Laboratory data

## Y (sublimation energy)
Measured results
cohesive energy: 4.4 eV per atom

## SiO2
Measured results
cohesive energy: 6.41 eV per atom

## Hf (from enthalpy values)
Measured results
cohesive energy: 6.4 eV per atom

## W (heat of atomization)
Measured results
cohesive energy: 8.8 eV per atom

## KBr
Measured results
cohesive energy: 3.05 eV per atom

## Al
Measured results
cohesive energy: 3.36 eV per atom

## Gd (hexagonal)
Measured results
cohesive energy: 4.14 eV per atom

## Na (heat of sublimation)
Measured results
cohesive energy: 1.113 eV per atom

## Ne (solid)
Measured results
cohesive energy: 0.01942 eV per atom

## W (0 K)
Measured results
cohesive energy: 8.9 eV per atom

## K (bcc)
Measured results
cohesive energy: 0.94 eV per atom

## SiC (F-43m, zincblende)
Measured results
cohesive energy: 6.37 eV per atom

## Ge (heat of sublimation)
Measured results
cohesive energy: 3.88 eV per atom

## FeTe2 (atomization enthalpy at 298 K, from formation enthalpy, 298 K)
Measured results
cohesive energy: 3.02 eV per atom

## Ho (standard sublimation enthalpy)
Measured results
cohesive energy: 3.05 eV per atom

## Ge (heat of sublimation)
Measured results
cohesive energy: 3.98 eV per atom

## Gd (heat of atomization)
Measured results
cohesive energy: 4.12 eV per atom

## S
Measured results
cohesive energy: 2.86 eV per atom

## YF3
Measured results
cohesive energy: 6.14 eV per atom

## Rh
Measured results
cohesive energy: 5.75 eV per atom

## O (solid, 0 K)
Measured results
cohesive energy: 2.54 eV per atom

## LiBr (Fm-3m, NaCl structure)
Measured results
cohesive energy: 3.25 eV per atom

## BeF2 (cristobalite)
Measured results
cohesive energy: 4.94 eV per atom

## Na (bcc)
Measured results
cohesive energy: 1.113 eV per atom